[measured] Cs (293 K): resistivity = 19.96 μΩ cm
[measured] W (100 K): resistivity = 1.02 μΩ cm
[measured] Yb (fcc, 298 K): resistivity = 29.4 μΩ cm
[measured] Cu0.9034Zn0.0966 (solid solution): resistivity = 3.91 μΩ cm
[measured] Be: resistivity = 3.23 μΩ cm
[measured] Au0.88Al0.12 (ordered, annealed at 150 C): resistivity = 20.7 μΩ cm
[measured] Cu (773 K): resistivity = 5.45 μΩ cm
[measured] Re (hcp, along c, 1200 K): resistivity = 68.2 μΩ cm